Task: give the experimental result for GaAs (vacuum-cleaved surface, with Ag, 298 K).
Answer: Schottky barrier for electrons 0.88 eV

Task: give the experimental result for Si (n-type, ~0.5 ohm cm, with Al).
Answer: Schottky barrier for electrons 0.7 eV

Q: What Schottky barrier for electrons has been measured for ZnSe ((001) face, n-type, laterally homogeneous, image-force lowering not corrected, with Au)?
A: 1.38 eV.

Q: What Schottky barrier for electrons has been measured for GaAs (sputtered WSi2 under Ti-Pt-Au, ideality factor 1.4, with WSi2)?
A: 0.7 eV.

Task: give the experimental result for SiC (4H, approximate, effective barrier height, with Ti).
Answer: Schottky barrier for electrons 1 eV

Q: What Schottky barrier for electrons has been measured for GaAs (film, 1e+16 carriers per cm³, n-type, polycrystalline film, after 20 min anneal at 400 C, interface reacted, with Au)?
A: 0.64 eV.

Task: give the experimental result for Si ((110) face, epitaxial interface with (111) A facets, with NiSi2).
Answer: Schottky barrier for electrons 0.65 eV

Task: give the experimental result for Ga2O3 (C2/m, β, n-type, e-beam evaporated contact, ideality factor 1.02, with Au).
Answer: Schottky barrier for electrons 1.07 eV

Q: What Schottky barrier for electrons has been measured for Si ((111) face, zero-bias barrier, vacuum-cleaved surface, with Ag)?
A: 0.68 eV.

Q: What Schottky barrier for electrons has been measured for SiC (P63mc, (000-1) face, 6H, n-type, C-terminated face, with Au)?
A: 1.2 eV.

Task: give the experimental result for Ge (n-type, with In, 300 K).
Answer: Schottky barrier for electrons 0.64 eV

Q: What Schottky barrier for electrons has been measured for Ge (n-type, with Ni)?
A: 0.482 eV.

Q: What Schottky barrier for electrons has been measured for Si (lightly doped n-type, with Ti)?
A: 0.48 eV.

Q: What Schottky barrier for electrons has been measured for Si ((100) face, n-type Si, polycrystalline silicide, with VSi2)?
A: 0.63 eV.

Task: give the experimental result for GaAs (n-type, electrodeposited Pt, unannealed, 500 um diode, with Pt, 298 K).
Answer: Schottky barrier for electrons 0.95 eV

Task: give the experimental result for GaAs (vacuum cleaved, with Pt, 300 K).
Answer: Schottky barrier for electrons 0.86 eV